Reported measurements

| compound | quadrupole splitting [mm/s], experimental |
|---|---|
| CaFe3Si2O8(OH) (ilvaite, Fe2+ at B site, for Fe, 295 K) | 2.5 |
| IrF6 (from perturbation of the magnetic spectrum, for Ir, 4.2 K) | 0.47 |
| Dy(Fe0.7Co0.3)2 (Fd-3m, C15 Laves, eqQ/2, magnetically ordered state, for Fe, 4.2 K) | 0.25 |
| FeTiO3 (powder, ilmenite, Fe2+; natural, about 8% Fe2O3 in solid solution; NaOH-treated residue, for Fe, 298 K) | 0.75 |
| Bi1.6Fe0.1Ti2O6.4 (Fd-3m, pyrochlore, Fe3+ doublet 2, A site, 30% fraction, for Fe, 298 K) | 1.1 |
| AuCl (for Au, 4.2 K) | 4.6 |
| Ba7CuFe6F34 (C2/m, site 1 (8j), for Fe, 77 K) | 0.66 |
| LaIr2 (for Ir) | 3.9 |
| Fe2(MoO4)3 (P21/c, monoclinic, for Fe, 298 K) | 0.18 |
| CaLaBaCu2.91Fe0.09O7 (P4/mmm, doublet F/C, Fe at Cu(2) site, for Fe, 298 K) | 0.53 |
| KSnF3 (for Sn, 80 K) | 1.9 |
| FeSiO3 (Pbca, orthoferrosilite, Fe2+ at M1 site, for Fe, 77 K) | 3.2 |
| Na2TeO3 (for Te, 80 K) | 5.9 |
| Mg0.676Fe0.521Al1.773Ti0.018O4 (Fd-3m, spinel, Fe2+, from a fitted continuous distribution of splittings, for Fe, 295 K) | 1.5 |
| ZnFeF5(H2O)7 (Fe3+ in FeF5(OH2) octahedra, for Fe, 293 K) | 0.47 |
| KSn2F5 (for Sn, 80 K) | 2 |
| Fe4Be3(SiO4)3S (danalite, Fe2+, fourfold site, for Fe, 298 K) | 0.24 |